{"formula": "Sr0.75Ba0.25Nb2O6 (at 633 nm, tetragonal 4mm, in the basal plane)", "source": "measured", "refractive index": 2.3}
{"formula": "K2Pb4Si8O21 (at 589 nm, greatest principal value)", "source": "measured", "refractive index": 1.8}
{"formula": "NH4H2PO4 (at 550 nm, wavelength approximate, along c)", "source": "measured", "refractive index": 1.5}
{"formula": "CuCl (at 750 nm, cubic, 298 K)", "source": "measured", "refractive index": 1.9}
{"formula": "Na3(NO3)(SO4)(H2O) (P21/m, at 589 nm, darapskite, greatest principal value)", "source": "measured", "refractive index": 1.5}
{"formula": "Al2O3 (R-3c, sapphire, millimetre-wave frequencies; birefringent crystal, greatest principal value)", "source": "measured", "refractive index": 3.4}
{"formula": "Al2O3 (at 800 nm, sapphire, Ti-doped)", "source": "measured", "refractive index": 1.8}
{"formula": "Al2(SO4)3(H2O)18 (at 589 nm, alunogen, greatest principal value)", "source": "measured", "refractive index": 1.5}
{"formula": "Na2SnS3(H2O)8 (at 589 nm, greatest principal value)", "source": "measured", "refractive index": 1.7}
{"formula": "FeSiO3 (at 589 nm, ferrosilite (orthopyroxene), anisotropic crystal)", "source": "measured", "refractive index": 1.8}
{"formula": "Cr2O3 (film, at 630 nm)", "source": "measured", "refractive index": 2.1}
{"formula": "NaAl(SiO3)2 (at 589 nm, jadeite, mean refractive index)", "source": "measured", "refractive index": 1.6}
{"formula": "MgO (film, at 550 nm, wavelength approximate)", "source": "measured", "refractive index": 1.7}
{"formula": "CaMnMg2Al2(PO4)4(OH)2(H2O)8 (P2/c, at 589 nm, whiteite-(CaMnMg), greatest principal value)", "source": "measured", "refractive index": 1.6}
{"formula": "Gd3Sc2Ga3O12 (at 1060 nm, garnet)", "source": "measured", "refractive index": 1.9}
{"formula": "SiO2 (median index)", "source": "measured", "refractive index": 1.6}